Laboratory data

Experiment gives CoBr2 a Néel temperature of 19 K.
Experiments find that NdSe has a Néel temperature of 10.6 K.
Experiment gives LaVO3 (P21/c, monoclinic, C-type spin order) a Néel temperature of 145 K.
Experiments find that NiPS3 has a Néel temperature of 151 K.
Experiments find that Mg0.05Mn0.95TiO3 has a Néel temperature of 58 K.
Experiment gives MnF2 a Néel temperature of 67.336 K.
Experiment gives GdCu5 a Néel temperature of 26 K.
Experiments find that Fe0.8375Co0.1625Cl2 has a Néel temperature of 20 K.
Experiments find that Tb0.4La0.6 has a Néel temperature of 68 K.
Experiments find that CeMg (Pm-3m, CsCl type) has a Néel temperature of 20 K.
Experiment gives Tb0.64Y0.36Sb a Néel temperature of 9.2 K.
Experiments find that CoO (rocksalt) has a Néel temperature of 292 K.
Experiments find that DyCr4Al8 has a Néel temperature of 16 K.
Experiment gives PrBa2Cu3O6.95 (ordering of the Pr sublattice) a Néel temperature of 14 K.
Experiment gives CsCrCl3 a Néel temperature of 16 K.
Experiments find that FeCO3 (siderite) has a Néel temperature of 38 K.